formula, source, electron mobility [cm²/(V s)]
"VO2 (semiconducting, Hall, 298 K)", measured, 0.6
"SnO2 (film, 3e+20 carriers per cm³, F-doped, spray pyrolysis, 298 K)", measured, 16
"GaAs (film, 4.5e+13 carriers per cm³, ultrapure n-type, AsCl3-VPE-grown, Hall, 77 K)", measured, 201000
HgGa2Se4, measured, 400
"In2O3 (film, 7.8e+19 carriers per cm³, undoped, spray pyrolysis, Ar annealed at 400 C)", measured, 30
"ZnS (drift, 300 K)", measured, 165
"ZnO (film, Al-doped, reactively magnetron sputtered, no intentional hydrogen)", measured, 27
"CdTe (guide value for pure material, 298 K)", measured, 1000